Experimental results

## Zn (mean over 20 to 100 C, 293 to 373 K)
Measured results
heat capacity: 26.8 J/(mol K)

## Pd (323 K)
Measured results
heat capacity: 26.6 J/(mol K)

## Sn (white, 293 K)
Measured results
heat capacity: 26.8 J/(mol K)

## Pb2SO5 (298 K)
Measured results
heat capacity: 150.16 J/(mol K)

## CaB2O4 (orthorhombic, 298 K)
Measured results
heat capacity: 103.9 J/(mol K)

## BaF2 (298 K)
Measured results
heat capacity: 71.21 J/(mol K)

## MgSiO3 (orthorhombic, 298 K)
Measured results
heat capacity: 82.25 J/(mol K)

## Si (Fd-3m, diamond, 298 K)
Measured results
heat capacity: 19.8 J/(mol K)

## Ir (Fm-3m, fcc, 273 K)
Measured results
heat capacity: 24.68 J/(mol K)

## Sn (polycrystal, 99.98 wt% Sn, chill-cast)
Measured results
heat capacity: 26.4 J/(mol K)

## BaS (298.15 K)
Measured results
heat capacity: 49.4 J/(mol K)

## Pt (300 K)
Measured results
heat capacity: 25.4 J/(mol K)

## Mn2SiO4 (olivine, 298 K)
Measured results
heat capacity: 134 J/(mol K)

## TiN (298 K)
Measured results
heat capacity: 37.08 J/(mol K)

## Ca2Al4Si8O24(H2O)7 (leonhardite, 296.42 K)
Measured results
heat capacity: 950 J/(mol K)

## Sn (mean over temperature range, 273 to 373 K)
Measured results
heat capacity: 27.8 J/(mol K)

## S (rhombic, mean over 0-54 C, 273 to 327 K)
Measured results
heat capacity: 23.18 J/(mol K)

## Sn (α (grey tin))
Measured results
heat capacity: 24.5 J/(mol K)

## Ag (labelled c_v in source, 293 K)
Measured results
heat capacity: 25.2 J/(mol K)

## Ir (298 K)
Measured results
heat capacity: 24.5 J/(mol K)

## Fe (α, 300 K)
Measured results
heat capacity: 26 J/(mol K)

## Pd (298 K)
Measured results
heat capacity: 25.86 J/(mol K)

## Pr (α, 298 K)
Measured results
heat capacity: 27.45 J/(mol K)

## Ta2C (P-3m1, hexagonal, 298 K)
Measured results
heat capacity: 60.9 J/(mol K)